{"formula": "Nd (hcp)", "source": "lab-measured", "density [g/cm³]": 6.98}
{"formula": "CaTiSiO5 (sphene, monoclinic, specific gravity)", "source": "lab-measured", "density [g/cm³]": 3.5}
{"formula": "Y3Al5O12 (170 K)", "source": "lab-measured", "density [g/cm³]": 4.56}
{"formula": "Pd0.1Rh0.9Te2 (Pa-3, polycrystal, pyrite)", "source": "lab-measured", "density [g/cm³]": 8.83}
{"formula": "MoSi2 (given as specific gravity)", "source": "lab-measured", "density [g/cm³]": 6.31}
{"formula": "Cu2SiS3 (tetragonal, low-temperature modification, from X-ray cell)", "source": "lab-measured", "density [g/cm³]": 3.89}
{"formula": "LiKSO4 (293 K)", "source": "lab-measured", "density [g/cm³]": 2.393}
{"formula": "Sb3O6(OH) (stibiconite)", "source": "lab-measured", "density [g/cm³]": 5.58}